By experiment, one obtains for NH4Fe(SO4)2(H2O)12 (at 431 nm, alum, 280 to 293 K) a refractive index of 1.5.
By experiment, one obtains for LiH2PO3 (at 1060 nm, greatest principal value) a refractive index of 1.6.
Measurements on Al3BO6 (at 589 nm, middle principal value) yield a refractive index of 1.6.
Measurements on HgS (at 590 nm, cinnabar, in the basal plane) yield a refractive index of 2.9.
Measurements on KAlSiO4 (at 589 nm, kaliophilite, in the basal plane) yield a refractive index of 1.5.
Measurements on CdTe (at 14000 nm) yield a refractive index of 2.6.
Measurements on TiO2 (P42/mnm, at 780 nm, rutile, along c) yield a refractive index of 2.8.
By experiment, one obtains for BaBr2(H2O)2 (at 589 nm, monoclinic, least principal value) a refractive index of 1.7.
Measurements on BeAl2O4 (at 589 nm, chrysoberyl, alexandrite variety, least principal value) yield a refractive index of 1.7.
Measurements on CsSc(SO4)2 (P321, at 589 nm, trigonal, anhydrous alum type, in the basal plane) yield a refractive index of 1.6.
By experiment, one obtains for NH4H2PO4 (in the basal plane) a refractive index of 1.5.
Measurements on GeSe4 (amorphous, at 4600 nm) yield a refractive index of 2.4.
Measurements on (NH4)2UO2Cl4(H2O)2 (at 589 nm, greatest principal value) yield a refractive index of 1.6.
Measurements on Bi3.75Nd0.25Ti3O12 (film, at 532 nm) yield a refractive index of 2.
By experiment, one obtains for KNO3 (at 589 nm, niter, orthorhombic, least principal value) a refractive index of 1.3.
Measurements on BaMgF4 (at 1060 nm, least principal value) yield a refractive index of 1.4.